Reported measurements

Q: What formation enthalpy has been measured for Ca(IO3)2 (monoclinic)?
A: -1008 kJ/mol.

Task: give the experimental result for P (red, relative to yellow phosphorus, 298.15 K).
Answer: formation enthalpy -18.4 kJ/mol

Task: give the experimental result for SnCl2 (298 K).
Answer: formation enthalpy -350 kJ/mol

Q: What formation enthalpy has been measured for ZrO2?
A: -1090 kJ/mol.

Task: give the experimental result for DyI3 (298 K).
Answer: formation enthalpy -602 kJ/mol

Q: What formation enthalpy has been measured for AsS (realgar (β), 298 K)?
A: -33.6 kJ/mol.

Task: give the experimental result for NbC (fcc, 298 K).
Answer: formation enthalpy -139.8 kJ/mol

Task: give the experimental result for BaMg2 (Laves phase).
Answer: formation enthalpy -6.4 kJ/mol